{"formula": "NO (solid, valid for 0 to 15 K, calorimetric)", "source": "measured", "Debye temperature [K]": 119}
{"formula": "Zn (P63/mmc, hcp, low-temperature value, electronic part subtracted, calorimetric)", "source": "measured", "Debye temperature [K]": 316}
{"formula": "Au (Debye fit near T = 0.3 theta, calorimetric)", "source": "measured", "Debye temperature [K]": 180}
{"formula": "Al (fcc, mean value)", "source": "measured", "Debye temperature [K]": 394}